Measured properties

In the laboratory, In2O3 (film, 7e+20 carriers per cm³, Sn-doped, RF sputtered, approximate) shows an electron mobility of 40 cm²/(V s).
In the laboratory, Al0.21Ga0.79As (film, 1e+16 carriers per cm³, MBE, Si-doped, grown at 780 C, V/III 3.8, Hall, 298 K) shows an electron mobility of 3010 cm²/(V s).
In the laboratory, CuAgSe (low-temperature region) shows an electron mobility of 20000 cm²/(V s).
According to lab measurements, Cd3As2 (tetragonal, n-type, vapor grown, Hall, 77 K) has an electron mobility of 23700 cm²/(V s).
In the laboratory, Si (bulk, approximate value) shows an electron mobility of 1400 cm²/(V s).
According to lab measurements, Si (Fd-3m, diamond, undoped, 300 K) has an electron mobility of 1500 cm²/(V s).
In the laboratory, PbTe (intrinsic, 298 K) shows an electron mobility of 2000 cm²/(V s).
According to lab measurements, Si (intrinsic, 298 K) has an electron mobility of 1420 cm²/(V s).
According to lab measurements, AlSb (298 K) has an electron mobility of 300 cm²/(V s).
According to lab measurements, InN (film, highest value, UHV ECR-assisted reactive magnetron sputtered film, 298 K) has an electron mobility of 3000 cm²/(V s).
In the laboratory, CuAgSe (β, pseudo-tetragonal, approximate value, 298 K) shows an electron mobility of 2500 cm²/(V s).
In the laboratory, MgO (Fm-3m, rocksalt, Hall, 300 K) shows an electron mobility of 10 cm²/(V s).
In the laboratory, Mg2Si (polycrystal, 2.6e+20 carriers per cm³, n-type, 1 at% Sb doped, sintered, Hall) shows an electron mobility of 39.1 cm²/(V s).
According to lab measurements, TiO2 (film, anatase, Nb-doped (TNO), polycrystalline film by PLD, crystallised from amorphous, 298 K) has an electron mobility of 8 cm²/(V s).
In the laboratory, CdS (film, epitaxial film) shows an electron mobility of 241 cm²/(V s).
According to lab measurements, ZnS (highest experimental value, Hall, 300 K) has an electron mobility of 140 cm²/(V s).